Reported measurements

When Ca(Nd0.5Nb0.5)O3 (perovskite-type) is measured, the density is 5.169 g/cm³.

Researchers measured V3Si (Pm-3n, Cr3Si type) and found that its density is 5.69 g/cm³.

When KAl2(PO4)2(OH)(H2O)2 (tinsleyite, monoclinic, calculated from X-ray cell) is measured, the density is 2.62 g/cm³.

Researchers measured KHCO3 (P21/c, kalicinite, specific gravity, average of three measurements) and found that its density is 2.168 g/cm³.

Researchers measured Cs2CdGe3Se8 (orthorhombic, X-ray density) and found that its density is 4.683 g/cm³.

When Na11.5(AlO2)11.5(SiO2)9.7(PO2)2.8(OH)2.8(H2O)24.8 (zeolite P-A, zeolite A type, cubic, measured density, hydrated, 298 K) is measured, the density is 2.11 g/cm³.

When CaCO3 (calcite, from specific gravity) is measured, the density is 2.72 g/cm³.

Researchers measured Co3Sn2S2 (rhombohedral, calculated from X-ray cell, 298 K) and found that its density is 7.25 g/cm³.

Researchers measured AgInSnS4 (Fd-3m, spinel) and found that its density is 4.923 g/cm³.

Researchers measured Ti (hcp, 293 K) and found that its density is 4.507 g/cm³.

Researchers measured Nb (Im-3m, bcc, 293 K) and found that its density is 8.58 g/cm³.

Researchers measured I (Cmce) and found that its density is 4.93 g/cm³.

Researchers measured FePO4 (P3121, α) and found that its density is 3.05 g/cm³.

When CsCl (Pm-3m, CsCl structure, X-ray density, 298 K) is measured, the density is 3.988 g/cm³.

Researchers measured LuF3 (Ce-doped scintillator) and found that its density is 8.3 g/cm³.

When Nd6Ge2.5S14 (hexagonal, X-ray density) is measured, the density is 4.89 g/cm³.